Reported measurements

SiO2 (α quartz, in the basal plane) by measurement -> linear thermal expansion coefficient 14.3 10⁻⁶/K